CuCrRhSe4 (Fd-3m, spinel, 4.5 K) by measurement -> saturation moment per atom 0.314 μB
Ni3Pt (Pm-3m, Cu3Au type, ordered state, 0 K) by measurement -> saturation moment per atom 0.415 μB
La0.60Ba0.40MnO3 (R-3c, polycrystal, rhombohedral perovskite) by measurement -> saturation moment per atom 0.658 μB
Co2FeSi (film, Heusler, epitaxial film) by measurement -> saturation moment per atom 1.5 μB
Cr0.15Ni0.55Fe2.3O4 (from saturation magnetisation at 10 K, 10 K) by measurement -> saturation moment per atom 0.394 μB
Li(Fe0.8Al0.2)5O8 (absolute saturation, 0 K) by measurement -> saturation moment per atom 0.0886 μB
Zn0.85Co0.15Al0.01O (film) by measurement -> saturation moment per atom 0.006 μB
Y3CoNi12B2 (in 5 T, 5 K) by measurement -> saturation moment per atom 0.0867 μB
Fe0.93Ru0.07 by measurement -> saturation moment per atom 2.18 μB
Pr2Fe6Co8B (magnetization at 20 kOe, 298 K) by measurement -> saturation moment per atom 1.54 μB
Ni0.493Ti0.234Fe2.273O4 (Fd-3m, spinel, 10 K) by measurement -> saturation moment per atom 0.2774 μB
Y2Co7B3 (at 8 T, 4.2 K) by measurement -> saturation moment per atom 0.25 μB
SrRuO3 by measurement -> saturation moment per atom 0.32 μB
Rh0.4Co1.6MnSn (Fm-3m, L2_1 Heusler) by measurement -> saturation moment per atom 1.24 μB
La(Ni0.95Al0.05)13 by measurement -> saturation moment per atom 0.221 μB
MnBi (low-temperature phase (LTP), low temperature, approximate) by measurement -> saturation moment per atom 1.9 μB